Fe (pure, 573 K) | measured | thermal conductivity 55.4 W/(m K)
Pu (273 K) | measured | thermal conductivity 6.2 W/(m K)
SiO2 (amorphous, fused quartz, 513 K) | measured | thermal conductivity 1.52 W/(m K)
Mg2SiO4 (forsterite, 295 K) | measured | thermal conductivity 5.15 W/(m K)
Al2O3 (ceramic, approximate, dense substrate) | measured | thermal conductivity 30 W/(m K)
Al2O3 (ceramic, 99.5% alumina, nominal, 573 K) | measured | thermal conductivity 18.42 W/(m K)
B4C (ceramic, 298 K) | measured | thermal conductivity 28.8 W/(m K)
FeCO3 (polycrystal, siderite, 298 K) | measured | thermal conductivity 3 W/(m K)